{"formula": "TaB2", "source": "measured", "density [g/cm³]": 12.58}
{"formula": "YFeO3 (perovskite, from unit-cell volume)", "source": "measured", "density [g/cm³]": 5.667}
{"formula": "Pb6Ca4(OH)2(Si2O7)3 (ganomalite)", "source": "measured", "density [g/cm³]": 5.74}
{"formula": "PbPd3 (zvyagintsevite)", "source": "measured", "density [g/cm³]": 13.32}
{"formula": "Ge (amorphous, film, sputtered at 525 K substrate temperature, may contain microvoids)", "source": "measured", "density [g/cm³]": 5.06}
{"formula": "Ca (Fm-3m, FCC, 298 K)", "source": "measured", "density [g/cm³]": 1.55}
{"formula": "Ge (Fd-3m, diamond, 300 K)", "source": "measured", "density [g/cm³]": 5.3267}
{"formula": "FeO (wuestite)", "source": "measured", "density [g/cm³]": 6}
{"formula": "Pb2As2O7 (given as specific gravity)", "source": "measured", "density [g/cm³]": 6.85}
{"formula": "Er (293 K)", "source": "measured", "density [g/cm³]": 9.062}
{"formula": "NaF (cubic, 300 K)", "source": "measured", "density [g/cm³]": 2.804}
{"formula": "Pt0.552Rh0.448 (composition converted from weight percent)", "source": "measured", "density [g/cm³]": 17.62}
{"formula": "Ba0.56Sr0.44ZrO3 (theoretical density from X-rays)", "source": "measured", "density [g/cm³]": 5.89}
{"formula": "RbMnCl3 (P63/mmc, hexagonal)", "source": "measured", "density [g/cm³]": 3.11}
{"formula": "CuCl2(H2O)2", "source": "measured", "density [g/cm³]": 2.47}
{"formula": "SiO2 (amorphous, true density)", "source": "measured", "density [g/cm³]": 2.2}